Experimental results

[experimental] KI (3p, relative to conduction band bottom, for K): core-level binding energy = 21.5 eV